Measured properties

Experiments find that MgCr2O4 (Fd-3m, picrochromite, 300 K) has a volume thermal expansion coefficient of 16.5 10⁻⁶/K.

Experiments find that Fe3Al2(SiO4)3 (garnet (almandine), 673 K) has a volume thermal expansion coefficient of 25 10⁻⁶/K.

Experiment gives Al (Fm-3m, fcc) a volume thermal expansion coefficient of 68.1 10⁻⁶/K.

Experiments find that H3PO4 (mean over range, 78 to 195 K) has a volume thermal expansion coefficient of 190 10⁻⁶/K.

Experiment gives Mg5Al2Si3O10(OH)8 (clinochlore, 298 K) a volume thermal expansion coefficient of 26.452 10⁻⁶/K.

Experiment gives TiO2 (brookite, 293 to 898 K) a volume thermal expansion coefficient of 24.6 10⁻⁶/K.

Experiments find that NaCl (766 K) has a volume thermal expansion coefficient of 167.6 10⁻⁶/K.

Experiment gives CdF2 (Fm-3m, fluorite, 295 K) a volume thermal expansion coefficient of 66 10⁻⁶/K.